Values from experiment

Measurements on Mg3Si2O5(OH)4 (chrysotile) yield a density of 2.6 g/cm³. Measurements on CaMnSi2O6 (C2/c, johannsenite) yield a density of 3.45 g/cm³.